| compound | melting point [°C], lab-measured |
|---|---|
| Se (metallic) | 220 |
| TiCl4 | -24 |